Laboratory data

## Ca5(SiO4)2(CO3) (spurrite, P21/a setting)
Experimental results
unit cell: a = 10.46 Å, b = 6.7 Å, c = 14.28 Å